Experimental results

- Cs6C60 (Im-3, powder, bcc, 300 K): unit cell (experimental) a = 11.79 Å
- GdGaO3 (orthorhombic): unit cell (experimental) a = 5.322 Å, b = 5.537 Å, c = 7.606 Å
- Ca9.02Nd0.98(PO4)5.1(SiO4)0.9F1.53O0.27 (P63/m, apatite): unit cell (experimental) a = 9.394 Å, c = 6.901 Å
- Al66.8Pd21.2Ru12.0 (Fm-3, 1/0 cubic approximant): unit cell (experimental) a = 15.606 Å
- Rh2MnGe (Fm-3m, L21, 298 K): unit cell (experimental) a = 5.993 Å
- Fe5GeTe2 (hexagonal): unit cell (experimental) a = 4.032 Å, c = 29.06 Å
- YbO(OH) (powder, monoclinic): unit cell (experimental) a = 5.87 Å, b = 3.58 Å, c = 4.27 Å
- Ca8H2(PO4)6(H2O)5 (triclinic): unit cell (experimental) a = 19.692 Å, b = 9.523 Å, c = 6.835 Å
- Ca2SiO4 (belite γ, Pbnm setting): unit cell (experimental) a = 5.082 Å, b = 11.224 Å, c = 6.764 Å
- O2 (α): unit cell (experimental) a = 5.375 Å, b = 3.425 Å, c = 4.242 Å
- BaBi4Ti4O15 (Aurivillius, pseudo-tetragonal cell, pseudo-tetragonal cell): unit cell (experimental) a = 3.86 Å, c = 41.8 Å
- Ca0.1Sr0.2Ba0.7Fe11.9La0.1O19 (P63/mmc, ceramic, magnetoplumbite): unit cell (experimental) a = 5.857 Å, c = 23.107 Å
- LiCoF4 (monoclinic, 298 K): unit cell (experimental) a = 5.447 Å, b = 4.665 Å, c = 5.554 Å
- Tl2CrO4 (Pmcn setting): unit cell (experimental) a = 5.91 Å, b = 10.727 Å, c = 7.91 Å
- SiP (SiP type, orthorhombic): unit cell (experimental) a = 3.54 Å
- Ca3Co4O9 (misfit layered structure, b2 of second subsystem): unit cell (experimental) b = 2.81 Å